Values from experiment

According to lab measurements, Re (P63/mmc, hcp, purer sample) has a unit cell of a = 2.755 Å, c = 4.449 Å. In the laboratory, Mn3O4 (I41/amd, hausmannite (α, tetragonal distorted spinel), 298 K) shows a unit cell of c = 9.433 Å. In the laboratory, Bi10Ti5Nb2O30 (film, 2-1 natural superlattice of Bi3TiNbO9 and Bi4Ti3O12, on Pt/TiO2/SiO2/Si, deposited at 0.07 Torr oxygen) shows a unit cell of c = 83 Å. According to lab measurements, Ca14Si19 (R-3c) has a unit cell of a = 8.679 Å, c = 68.53 Å. According to lab measurements, Sr0.02Ba0.075Yb0.1Co4Sb12 (Im-3, skutterudite) has a unit cell of a = 9.062 Å. According to lab measurements, NaPaF6 (tetragonal) has a unit cell of a = 5.35 Å, c = 3.98 Å. According to lab measurements, SmOF (cubic fluorite-like) has a unit cell of a = 5.519 Å. In the laboratory, CeB4 shows a unit cell of a = 7.202 Å, c = 4.093 Å. In the laboratory, ZnCr2S4 (Fd-3m, spinel) shows a unit cell of a = 9.92 Å. According to lab measurements, CdIn2S4 (F-43m, spinel, 300 K) has a unit cell of a = 10.797 Å. In the laboratory, Fe3GeC0.45 (face-centered cubic T3BCx carbide) shows a unit cell of a = 3.65 Å. In the laboratory, NaAlSi2O6 (polycrystal, jadeite, recovered from high pressure, in multiphase aggregate) shows a unit cell of b = 8.569 Å. According to lab measurements, Pd3Sn2 (P63/mmc, C7) has a unit cell of a = 4.389 Å, c = 5.703 Å. In the laboratory, K4Pb6(PO4)4(SeO4)2 (hexagonal) shows a unit cell of a = 9.843 Å, c = 7.336 Å. In the laboratory, As2Se3 (monoclinic) shows a unit cell of a = 12.13 Å, b = 9.94 Å, c = 4.3 Å. In the laboratory, Gd0.145Ta0.435W0.565O3 (orthorhombic perovskite) shows a unit cell of a = 5.395 Å, b = 5.406 Å, c = 3.819 Å. In the laboratory, Ti (Im-3m, β, bcc, phase stable above 900 C) shows a unit cell of a = 3.33 Å. According to lab measurements, CsSmSiS4 (orthorhombic) has a unit cell of a = 6.403 Å, b = 6.727 Å, c = 17.775 Å. In the laboratory, Rb6C60 (bcc) shows a unit cell of a = 11.548 Å. According to lab measurements, GaPt3 (Pm-3m, γ', AuCu3 type) has a unit cell of a = 3.892 Å. According to lab measurements, RuP2 has a unit cell of a = 5.117 Å, b = 5.892 Å, c = 2.871 Å. In the laboratory, W0.4Ti0.6Si2 (P6222, CrSi2 type) shows a unit cell of a = 4.689 Å, c = 6.483 Å. In the laboratory, Fe4N shows a unit cell of a = 3.8 Å. According to lab measurements, Fe2ZnO4 (cubic) has a unit cell of a = 8.44 Å.